Measured properties

## Si (intrinsic diffusivity, negatively charged vacancy component, for As)
Measured results
activation energy of diffusion: 4.1 eV

## Ge (for In)
Measured results
activation energy of diffusion: 3.03 eV

## UO2 (Fm-3m, fluorite, self-diffusion, for O)
Measured results
activation energy of diffusion: 2.6 eV

## Ge (for Li, 1023 to 1173 K)
Measured results
activation energy of diffusion: 0.465 eV

## CsCl (powder, α, for Cs, 738 to 893 K)
Measured results
activation energy of diffusion: 1.39 eV

## Ti (Im-3m, β, below about 1200 C, for Ti)
Measured results
activation energy of diffusion: 1.2923 eV

## W (bcc, self-diffusion, for W)
Measured results
activation energy of diffusion: 6.08 eV

## Li (self-diffusion in 7Li, for Li)
Measured results
activation energy of diffusion: 0.56 eV

## NaBr (for Br, 633 to 953 K)
Measured results
activation energy of diffusion: 2.02 eV

## Si (for P, 1173 to 1473 K)
Measured results
activation energy of diffusion: 3.4 eV

## Si (interstitial diffusion, intrinsic Si, for Cr, 1173 to 1523 K)
Measured results
activation energy of diffusion: 0.99 eV

## ZnO (preannealed in Zn vapour, for Zn)
Measured results
activation energy of diffusion: 3.3 eV

## SiO2 (amorphous, molecular oxygen diffusion, approximate, for O2, 1173 to 1373 K)
Measured results
activation energy of diffusion: 1.2 eV

## Au (for Au)
Measured results
activation energy of diffusion: 1.95 eV

## Si (for O)
Measured results
activation energy of diffusion: 2.5 eV

## PbSe (doped with 0.5 mol% Ag2Se, for Pb)
Measured results
activation energy of diffusion: 0.549 eV

## Al (lattice diffusion, for Fe)
Measured results
activation energy of diffusion: 2 eV

## Nb (above 0 C, dilute H limit, for H)
Measured results
activation energy of diffusion: 0.106 eV

## GaAs (film, thermal diffusion, zero bias, heavily Be-doped p+ layer (4e19 cm-3) in tunnel junction, for Be, 673 to 773 K)
Measured results
activation energy of diffusion: 1.8 eV

## Na (bcc, self-diffusion, for Na)
Measured results
activation energy of diffusion: 0.5 eV

## CsCl (Pm-3m, α (CsCl structure), approximate, common value for Ar, Kr and Xe, for Ar)
Measured results
activation energy of diffusion: 1.2 eV

## InAs (F-43m, zincblende, for Te)
Measured results
activation energy of diffusion: 1.28 eV

## ZrO2 (film, from oxidation, for O, 573 to 663 K)
Measured results
activation energy of diffusion: 1.24 eV

## InSb (lower Zn concentration, D0 5.3e7 cm2/s, for Zn)
Measured results
activation energy of diffusion: 2.61 eV

## Li (for Ag)
Measured results
activation energy of diffusion: 0.56 eV

## W (volume diffusion, for Th)
Measured results
activation energy of diffusion: 5.2037 eV

## Si (listed as H2, for H)
Measured results
activation energy of diffusion: 0.48 eV

## Ag2S (for S)
Measured results
activation energy of diffusion: 1.0624 eV

## Se (for Se, in the basal plane, 415 to 488 K)
Measured results
activation energy of diffusion: 1.4 eV

## Si (hydrogen-enhanced, after 900 °C 2 h anneal in hydrogen, for O)
Measured results
activation energy of diffusion: 2 eV

## Nb (for Mo, 1973 to 2298 K)
Measured results
activation energy of diffusion: 3.63 eV

## Ta (average of experimental values, interstitial solute, for O)
Measured results
activation energy of diffusion: 1.12 eV